Reported measurements

Researchers measured Au (average of reported values) and found that its work function is 4.89 eV.
When Au (approximate, electrode metal) is measured, the work function is 5.4 eV.
When SrRuO3 (film) is measured, the work function is 5.21 eV.
When Cu is measured, the work function is 4.48 eV.
When In2O3 is measured, the work function is 4.3 eV.
Researchers measured Nd2O3 (apparent (Richardson) work function) and found that its work function is 2.96 eV.
When LaB6 (polycrystal, approximate, Richardson constant 40 A/cm2K2) is measured, the work function is 2.4 eV.
When Al (polycrystal, fcc, mean of 3 measurements) is measured, the work function is 4.17 eV.
When Al (approximate value) is measured, the work function is 4.2 eV.
Researchers measured Si and found that its work function is 4.75 eV.
When W ((111) face) is measured, the work function is 4.4 eV.
When U (metal of questionable purity) is measured, the work function is 3.63 eV.
When PrB6 is measured, the work function is 3.12 eV.
Researchers measured Pt (approximate) and found that its work function is 5.36 eV.
Researchers measured Zn (film, freshly evaporated clean polycrystalline film) and found that its work function is 4.2 eV.
When LaB6 ((111) face, clean, bulk B/La = 5.86, 298 K) is measured, the work function is 2.9 eV.
Researchers measured Pt (Richardson constant phi_0, extrapolated to 0 K) and found that its work function is 5.32 eV.
When Pt is measured, the work function is 5.66 eV.
When Mg (average of many determinations) is measured, the work function is 3.64 eV.
When Ge ((111) face) is measured, the work function is 4.8 eV.
Researchers measured Th and found that its work function is 3.42 eV.
When Fe (Im-3m, (001) face, bcc) is measured, the work function is 4.68 eV.
When ZnO (film, 1e+21 carriers per cm³, highly n-type, Ga-doped, sputtered film cross-section, Ar-ion sputtered) is measured, the work function is 4.26 eV.
Researchers measured C (monolayer, graphene) and found that its work function is 4.48 eV.